By experiment, one obtains for HgO (red, orthorhombic, 298 K) a density of 11.1 g/cm³.

By experiment, one obtains for Mn (I-43m, α, cubic (A12), 298 K) a density of 7.473 g/cm³.

Measurements on Mo5SiB2 (T2, tetragonal D8) yield a density of 8.8 g/cm³.

Measurements on RaBr2 (Pnma) yield a density of 5.79 g/cm³.

By experiment, one obtains for Au (cubic, from specific gravity) a density of 19.3 g/cm³.

By experiment, one obtains for WB (Cmcm, β, orthorhombic Bf CrB-type) a density of 16 g/cm³.

By experiment, one obtains for Sb (A7, 293 K) a density of 6.68 g/cm³.

By experiment, one obtains for AlPO4 (low-temperature tetragonal form) a density of 2.28 g/cm³.